[lab-measured] Cr5Si3: density = 5.9 g/cm³
[lab-measured] Ti (commercially pure, ASTM grade 1, 298 K): density = 4.51 g/cm³
[lab-measured] MnO2 (polianite, tetragonal): density = 5 g/cm³
[lab-measured] Ni (commercial purity, typical value, 298 K): density = 8.89 g/cm³
[lab-measured] NaAl11O17 (β-alumina): density = 3.32 g/cm³
[lab-measured] Au (technically pure, 298 K): density = 19.38 g/cm³
[lab-measured] Pd17Se15 (palladseite, synthetic): density = 8.3 g/cm³
[lab-measured] MoB2 (X-ray density from lattice constants): density = 7.78 g/cm³
[lab-measured] Ru (P63/mmc, hexagonal close-packed, 293 K): density = 12.38 g/cm³
[lab-measured] Co2SiO4 (olivine, 298 K): density = 4.702 g/cm³
[lab-measured] K2Mg2(SO4)3 (P213, langbeinite): density = 2.83 g/cm³
[lab-measured] Fe2P (hexagonal, 298 K): density = 6.8 g/cm³
[lab-measured] MnBr2 (hexagonal): density = 4.38 g/cm³
[lab-measured] UO3(H2O)2 (Pbca, β): density = 4.9 g/cm³
[lab-measured] HgTe (F-43m, coloradoite, calculated from cell): density = 8.092 g/cm³
[lab-measured] Ni0.478Fe0.522 (polycrystal, solid solution, composition converted from nominal wt%, annealed in H2 at 1140 C): density = 8.25 g/cm³
[lab-measured] Hg2F2 (288 K): density = 8.73 g/cm³
[lab-measured] Ag0.88Ce3GeS7 (hexagonal): density = 4.939 g/cm³
[lab-measured] Al2O3 (sapphire): density = 3.984 g/cm³
[lab-measured] H2 (hex): density = 0.089 g/cm³
[lab-measured] MgSiO3 (clinoenstatite, 293 K): density = 3.18 g/cm³
[lab-measured] ZnS (F-43m, zinc blende): density = 4.08 g/cm³
[lab-measured] NiO: density = 6.7 g/cm³
[lab-measured] Cr4(P2O7)3: density = 3.2 g/cm³
[lab-measured] EuCdGeSe4 (orthorhombic, calculated from X-ray cell): density = 5.685 g/cm³
[lab-measured] Au (technically pure): density = 19.3 g/cm³
[lab-measured] Al18B4O33: density = 2.93 g/cm³
[lab-measured] GaGeTe (rhombohedral, directly measured, below X-ray density): density = 5.3 g/cm³
[lab-measured] K2Mg(SO4)2(H2O)4 (C2/m, leonite, measured specific gravity): density = 2.201 g/cm³
[lab-measured] Ti0.47V0.53 (Im-3m, β (bcc)): density = 5.328 g/cm³
[lab-measured] Yb0.33TaO3 (perovskite, from unit-cell volume): density = 8.567 g/cm³
[lab-measured] NiP3 (Im-3, CoAs3 type, 291 K): density = 4.19 g/cm³